In the laboratory, BeB4 (tetragonal, 300 K) shows a density of 2.57 g/cm³.
In the laboratory, CoTe2 (Pnn2, marcasite, X-ray density) shows a density of 7.92 g/cm³.
In the laboratory, CaAl12O19 shows a density of 3.79 g/cm³.
In the laboratory, Cu (290 K) shows a density of 8.9487 g/cm³.
In the laboratory, Zr2InN (P63/mmc, theoretical density from lattice parameters) shows a density of 7.53 g/cm³.
In the laboratory, Li2Cs2B2P4O15 (triclinic, X-ray density) shows a density of 3.223 g/cm³.
According to lab measurements, Ge3SnSb2Te7 (cubic, quenched metastable high-temperature phase) has a density of 6.333 g/cm³.
According to lab measurements, K2HgSnSe4 (tetragonal, calculated from X-ray cell, 203 K) has a density of 5.237 g/cm³.
In the laboratory, FeTa2O6 (P42/mnm, tapiolite) shows a density of 7.9 g/cm³.
According to lab measurements, Pd4S (P-421c, 298 K) has a density of 10.27 g/cm³.
According to lab measurements, Ru2B3 (hexagonal, theoretical density) has a density of 8.32 g/cm³.
According to lab measurements, Co2SiO4 (Fd-3m, spinel, from X-ray cell) has a density of 5.174 g/cm³.
According to lab measurements, B4C (whisker, printed as relative density) has a density of 2.52 g/cm³.
In the laboratory, Al (at 273 or 293 K) shows a density of 2.7 g/cm³.
In the laboratory, Ni0.9272Cr0.0728 (furnace-cooled from 1273 K, 293 K) shows a density of 8.87 g/cm³.
In the laboratory, AgCl (230 K) shows a density of 5.62 g/cm³.
In the laboratory, KBF4 shows a density of 2.5 g/cm³.
In the laboratory, Ti2SC (P63/mmc, theoretical density from lattice parameters) shows a density of 4.62 g/cm³.
In the laboratory, NbN shows a density of 8.43 g/cm³.
In the laboratory, CdSiP2 shows a density of 3.998 g/cm³.
In the laboratory, Na2U3O10 (powder, rhombic) shows a density of 6.912 g/cm³.
In the laboratory, Er (293 K) shows a density of 9.051 g/cm³.
According to lab measurements, Cr2Sn3Se7 (orthorhombic, calculated from X-ray cell) has a density of 6.08 g/cm³.
In the laboratory, CuCl2 (293 to 298 K) shows a density of 3.39 g/cm³.